Laboratory data

formula & method & unit cell \\
\hline
PbNb2O6 (tetragonal tungsten bronze type, non-polar phase, above the Curie point) & experiment & a = 12.46 Å, c = 3.907 Å \\
CaScAlSiO6 (davisite) & experiment & a = 9.884 Å, b = 8.988 Å, c = 5.446 Å \\
Hf5Si4 (P41212, Zr5Si4 type) & experiment & a = 7.04 Å, c = 12.83 Å \\
W0.6N (P63, film, δ_H^IV) & experiment & a = 2.89 Å, c = 10.8 Å \\
LiMn2O4 (Fd-3m, spinel) & experiment & a = 8.231 Å \\
MnTl2SnTe4 (tetragonal) & experiment & a = 8.45 Å, c = 7.108 Å \\
U3Si (I4/mcm, D0c) & experiment & a = 6.02 Å, c = 8.68 Å \\
Cu2MgSiS4 (orthorhombic) & experiment & a = 7.563 Å, b = 6.448 Å, c = 6.179 Å \\
ZnTe (film, 1.2e+20 carriers per cm³, heavily N-doped p-type epitaxial film, in-plane, along [100]) & experiment & a = 6.078 Å \\
LuCo4B (P6/mmm, CeCo4B type, 298 K) & experiment & a = 4.95 Å \\
(NH3OH)Cl (solid, monoclinic) & experiment & a = 6.95 Å, b = 5.95 Å, c = 7.7 Å \\
Bi6Zn2Ta4O21 (β, low-temperature phase (L-BZT)) & experiment & a = 13.15 Å, b = 7.59 Å, c = 12.13 Å \\